Ti2InC is metallic, so its band gap is 0 eV.

Ga0.2In0.8Sb possesses a band gap of approximately 0.23 eV.